Measured properties

## InP (F-43m, zincblende, doping dependent, 300 K)
Measured results
breakdown field: 0.4 MV/cm

## BeO (ceramic)
Measured results
breakdown field: 0.09 MV/cm

## SiC (P63mc, 3e+16 carriers per cm³, 4H, n-type, donor density 3e16 cm-3, in the basal plane, 298 K)
Measured results
breakdown field: 2.2 MV/cm

## Ge (avalanche, doping about 1e16 cm-3, 298 K)
Measured results
breakdown field: 0.23 MV/cm

## In0.53Ga0.47As (300 K)
Measured results
breakdown field: 0.2 MV/cm

## GaAs (approximate critical field, doping-dependent)
Measured results
breakdown field: 0.4 MV/cm

## Si3N4 (amorphous, film)
Measured results
breakdown field: 1 MV/cm

## HfO2 (film, 25 nm thick film, 298 K)
Measured results
breakdown field: 7.4 MV/cm

## GaN (hexagonal)
Measured results
breakdown field: 3.3 MV/cm

## SiO2 (amorphous, vitreous)
Measured results
breakdown field: 5.4 MV/cm

## HfO2 (film, gate dielectric, approximate)
Measured results
breakdown field: 6 MV/cm

## Si3N4 (amorphous, film, plasma CVD film)
Measured results
breakdown field: 6 MV/cm